Laboratory data

formula	melting point (lab-measured) [°C]
W2C (approximate)	2780
La2Te3 (I-43d, Th3P4 type)	1450
NH4Ag4I5	232
Sr2TiSi2O8	1380
CoGaCl5 (incongruent)	165
TaC (cubic)	3880
Zr2Ge3	1550
AgI (melts with decomposition)	555
Fe0.95O	1360
Na3Be2F7 (incongruent)	348
TbI3 (hexagonal)	957
NbC (cubic)	3500
Sr2Si	1010
Si4H10	-93.5
Al2O3	2055
Ni3(VO4)2	1225
SrO (cubic)	2531
Ag7SiS5Br	891
SrBr2 (melts with decomposition)	657
Ta0.441Mo0.559 (polycrystal, arc melted)	2760
ZnSe (under about 2 atm vapour pressure)	1520
In (bct)	157
UAl2	1590
ZrSi2 (orthorhombic)	1600
Nb (Im-3m, bcc)	2470
NbN (cubic)	2573
CaSn3	627
Ga (C2/c, β, metastable phase)	-16.3
KFeCl4	251
CaAl2O4	1608
HfSi (FeB type)	2200
Zr	1860